Measured properties

[experimental] ZnSe (mid-IR optics): refractive index = 2.4
[experimental] Ca9(SiO4)4(OH)2 (at 589 nm, least principal value): refractive index = 1.6
[experimental] Y2(SO4)3(H2O)8 (at 589 nm, monoclinic, least principal value): refractive index = 1.5
[experimental] PbO (P4/nmm, at 589 nm, litharge, along c): refractive index = 2.5